CdAl2O4 (cubic, 298 K) | lab-measured | formation enthalpy -1920 kJ/mol
NaCN | lab-measured | formation enthalpy -91 kJ/mol
Pt0.9Ni0.1 (solid solution from solid elements, 298 K) | lab-measured | formation enthalpy -3.2 kJ/mol
MoO2 (nonstoichiometric compound, 298 K) | lab-measured | formation enthalpy -584 kJ/mol
Na3AsO4(H2O)12 (298.15 K) | lab-measured | formation enthalpy -5090 kJ/mol
MgCl2(NH3)2 | lab-measured | formation enthalpy -895 kJ/mol
ZnTe (F-43m, zincblende, 298 K) | lab-measured | formation enthalpy -119 kJ/mol
V3Si (298 K) | lab-measured | formation enthalpy -178 kJ/mol